Task: give the experimental result for Al0.75Ga0.25As0.06Sb0.94 (film, 3.4e+15 carriers per cm³, n-type, Te-doped, MBE, Hall, 77 K).
Answer: electron mobility 6 cm²/(V s)